Reported measurements

Experiment gives H2SO4 (freezing point of 100% acid) a melting point of 10.45 °C.

Experiment gives RbBr (Fm-3m, NaCl type) a melting point of 682 °C.

Experiment gives PbBi4S7 (incongruent) a melting point of 732 °C.

Experiment gives KThCl5 a melting point of 428 °C.